formula & method & refractive index \\
\hline
ZnO (powder, average over directions) & experiment & 2.01 \\
Si (at 2638 nm) & experiment & 3.443 \\
Si (median index) & experiment & 3.49 \\
CaSO4 (at 589.6 nm, soluble anhydrite, greatest principal value) & experiment & 1.548 \\
Cs2Ni(SO4)2(H2O)6 (at 434 nm, middle principal value) & experiment & 1.5235 \\
TiO2 (film, approximate value, antireflection coating) & experiment & 2.3 \\
EuCl3(H2O)6 (at 589 nm, greatest principal value) & experiment & 1.5818 \\
Mg1.8Fe0.2SiO4 (at 589 nm, olivine, gem peridot, about 10% Fe, typical value, greatest principal value) & experiment & 1.69 \\